By experiment, one obtains for Ti2AlC (211 MAX phase, calorimetric) a Debye temperature of 746 K.
By experiment, one obtains for Al (isotropic continuum average, elastic) a Debye temperature of 413 K.